formula	defect level below the conduction band (experimental) [eV]
C (Fd-3m, diamond, donor, isolated substitutional N, for N)	1.7
ZnS (Fe2+ d level, substitutional on cation site, for Fe)	2.3